Task: give the experimental result for AgAlGe4S10 (monoclinic, 200 K).
Answer: density 3.204 g/cm³